Reported measurements

Q: What formation enthalpy has been measured for MgO (Fm-3m, periclase, 298 K)?
A: -143.84 kcal/mol.

Task: give the experimental result for ZnCl2.
Answer: formation enthalpy -97.21 kcal/mol

Q: What formation enthalpy has been measured for KI3 (298 K)?
A: -78.4 kcal/mol.

Task: give the experimental result for UBr2Cl2 (relative to gaseous Br2 or I2, inferred from tabulated entropies, 298 K).
Answer: formation enthalpy -230.6 kcal/mol

Q: What formation enthalpy has been measured for DyH2 (from dissociation pressures)?
A: -52.7 kcal/mol.

Q: What formation enthalpy has been measured for OsP2 (298 K)?
A: -40 kcal/mol.

Task: give the experimental result for PtS (cooperite).
Answer: formation enthalpy -19.6 kcal/mol

Task: give the experimental result for Cr2O3 (298 K).
Answer: formation enthalpy -267.8 kcal/mol